Researchers measured C (Fd-3m, diamond, approximate) and found that its Debye temperature is 2200 K.

Researchers measured Si (from specific heat at half the Dulong-Petit value, calorimetric) and found that its Debye temperature is 625 K.

Researchers measured K (moderate-temperature value) and found that its Debye temperature is 100 K.

Researchers measured Na (low-temperature value) and found that its Debye temperature is 158 K.